Values from experiment

formula	unit cell (measured)
LaNi3.55Co0.75Mn0.4Al0.3	c = 4.03 Å
CaSO4(H2O)2 (gypsum)	a = 5.67 Å, b = 15.201 Å, c = 6.533 Å
La2SnS5 (orthorhombic)	b = 7.89 Å
Mg3Bi2 (P-3m1, D5_2 (La2O3 type))	a = 4.666 Å, c = 7.401 Å
Sb0.92V1.08O4 (P42/mnm, powder, rutile, 60 K)	a = 4.607 Å, c = 3.081 Å
PbS (cubic)	a = 5.91 Å
La2TiNiO6 (double perovskite)	a = 7.812 Å
Cu2(OH)3Cl (botallackite type)	b = 6.12 Å